| formula | density [g/cm³], lab-measured |
|---|---|
| Zr (293 K) | 6.5 |